Measured properties

Researchers measured MgSiO3 (at 589 nm, enstatite, least principal value) and found that its refractive index is 1.658.
When CaMg0.908Ti0.092Al0.184Si1.816O6 (at 589 nm, clinopyroxene, greatest principal value) is measured, the refractive index is 1.716.
When MgAl2O4 (Fd-3m, spinel, average refractive index) is measured, the refractive index is 1.72.
When ZrO2 (cubic, probably yttria-stabilised) is measured, the refractive index is 2.15.
Researchers measured KH2PO4 (at 633 nm, -42m, in the basal plane) and found that its refractive index is 1.51.
When La2O3 (film, at 330 nm) is measured, the refractive index is 1.98.
Researchers measured MgAl(SO4)2F(H2O)14 (at 589 nm, svyazhinite, greatest principal value) and found that its refractive index is 1.444.
When LiNbO3 (at 488 nm, 298 K) is measured, the refractive index is 2.3.
Researchers measured K2Cd(CN)4 (Fd-3m) and found that its refractive index is 1.4213.
Researchers measured KAlSi3O8 (P1, at 589 nm, microcline, middle principal value) and found that its refractive index is 1.5238.
When CuFe2(PO4)2(OH)2 (P21/c, at 598 nm, hentschelite, least principal value) is measured, the refractive index is 1.843.
Researchers measured KF (Fm-3m, at 578 nm, B1) and found that its refractive index is 1.361.
When TiO2 (amorphous, film, at 550 nm, substrate 30 C) is measured, the refractive index is 1.9.
When SiO2 (amorphous, at 410 nm, fused quartz, 298 K) is measured, the refractive index is 1.468.
When CdTe (at 10000 nm, 297.5 K) is measured, the refractive index is 2.6751.
Researchers measured Co(NH4)2(SO4)2(H2O)6 (at 589 nm, monoclinic, middle principal value) and found that its refractive index is 1.495.